LiAlO2 (tetragonal, along c) was studied experimentally, and its linear thermal expansion coefficient equals 15 10⁻⁶/K.
As measured, Be (1000 K) is found to have a linear thermal expansion coefficient of 20.9 10⁻⁶/K.